Laboratory data

Experiments find that (NH4)2Fe(H2O)6(SO4)2 (mohrite) has a monoclinic angle β of 106.7 °.